Laboratory data

compound	standard entropy (measured) [J/(mol K)]
TiO2 (I41/amd, anatase, 298.15 K)	50
CaSO4(H2O)2 (298 K)	194
BaSO4 (298 K)	132
Ca4(AlSiO4)6CO3 (meionite, 298.15 K)	715
UB12 (298 K)	140
AgO (298 K)	58
BiF3 (cubic, 298 K)	123
Zn (298 K)	42
Na3AlF6 (cryolite, 298 K)	238
PbO2 (tetragonal, 298 K)	72
AgCl (Fm-3m, chlorargyrite, 298 K)	96
Eu (Im-3m, bcc, 298 K)	78